Reported measurements

formula	hyperfine field (experimental) [kOe]
NiCl2 (for Ni, 4.2 K)	36
Fe3O4 (magnetite, low-temperature (below Verwey transition), octahedral Fe2+(II) site, for Fe, 78 K)	355
PdEu (for Eu, 4.2 K)	162
Fe2O3 (maghemite (γ), site with 0.27 mm/s isomer shift, for Fe, 298 K)	488
NiFe2O4 (spinel, octahedral B site, for Ni)	94
ErRh4B4 (ferromagnetic state, well below Curie temperature, for Er)	7670
CuFe2O4 (tetragonal inverse spinel, A site, for Fe)	478
GdPd3 (for Gd, 4.2 K)	145